Measured properties

When PbS (Fm-3m, NaCl type, direct, low temperature) is measured, the band gap is 0.29 eV.

When HfO2 (amorphous, film, 70 nm film on Si, grown at 400 °C, slightly O-rich, XPS O 1s energy loss, 298 K) is measured, the band gap is 5.65 eV.

Researchers measured Si (diamond, indirect, 300 K) and found that its band gap is 1.11 eV.

When CuIn0.74Ga0.26Se2 (film, solar cell absorber layer) is measured, the band gap is 1.11 eV.

When AsI3 (R-3, indirect, optical absorption, 90 K) is measured, the band gap is 2.31 eV.

Researchers measured AlSb (F-43m, zincblende, indirect, extrapolated to 0 K, 0 K) and found that its band gap is 1.7 eV.

When Cu2O (Pn-3m, cuprite, direct, approximate value) is measured, the band gap is 2.0 eV.

Researchers measured ZrO2 (approximate) and found that its band gap is 5.7 eV.